Laboratory data

YVO4 (at 1064 nm, tetragonal, along c) by measurement -> refractive index 2.17